When MgAl2O4 (Fd-3m, at 589 nm, spinel) is measured, the refractive index is 1.717.

Researchers measured Ge (at 10600 nm, cubic) and found that its refractive index is 4.

When K2CrO4 (at 486 nm, orthorhombic, middle principal value) is measured, the refractive index is 1.7703.

Researchers measured Ge40S60 (amorphous) and found that its refractive index is 2.3.

Researchers measured LiNbO3 (at 632.8 nm, congruent Li/Nb=0.972, in the basal plane) and found that its refractive index is 2.2909.

When NaClO3 (at 231 nm, 292 K) is measured, the refractive index is 1.6159.

When SrSO4 (at 589 nm, celestite, single value for anisotropic crystal) is measured, the refractive index is 1.62.

Researchers measured Mg0.4Fe0.6SiO3 (at 589 nm, orthorhombic pyroxene (ferrohypersthene), greatest principal value) and found that its refractive index is 1.739.